Measured properties

## NbCl5 (298 K)
Experimental results
heat capacity: 156 J/(mol K)